composition, source, superconducting temperature [K]
Ta34Nb33Hf8Zr14Ti11 (approximate value), experimental, 7.3
"Nd2Ba4Cu7O15 (Cmmm, 247, maximum Tc; O15-delta)", experimental, 40
"SNBr0.4 (brominated polymeric (SN)x, approximate value)", experimental, 0.36
"HgBa2Ca4Cu5O12 (optimally doped by oxygen annealing, outer CuO2 layers)", experimental, 108
"Bi (film, thin film deposited below 10 K)", experimental, 6
"Tl2Ba2Ca2Cu3O10 (polycrystal, Tl-2223, zero resistance)", experimental, 117.9
"BaTi2(Sb0.55Bi0.45)2O (broad transition, entropy-conservation midpoint)", experimental, 0.95
PtTi3 (A15), experimental, 0.58
"ErBa2Cu3O6.9 (transition width 2 K, oxygen content approximate)", experimental, 92
Pd17Se15 (polycrystal), experimental, 2.2
Si (heavily boron-doped), experimental, 0.4
NbTi, experimental, 9.3